As measured, Cd4SiSe6 (direct, photocurrent quantum yield spectra) is found to have a band gap of 1.74 eV.
As measured, Ba3InPbNbO9 is found to have a band gap of 1.5 eV.
AlP (indirect, extrapolated to 0 K, 0 K) was studied experimentally, and its band gap equals 2.52 eV.
InSb (direct, at zone centre, estimated for 0 K, 0 K) was studied experimentally, and its band gap equals 0.24 eV.
CrSi2 (hexagonal, electrical measurements vs temperature) was studied experimentally, and its band gap equals 0.3 eV.
BN (film, hexagonal, direct band-to-band, approximate, photocurrent excitation spectroscopy, 298 K) was studied experimentally, and its band gap equals 6.42 eV.
Si0.74Ge0.26 (film, strained epilayer on Si, approximate, photoluminescence, 298 K) was studied experimentally, and its band gap equals 0.98 eV.
As measured, InAs (F-43m, zincblende, 0 K) is found to have a band gap of 0.42 eV.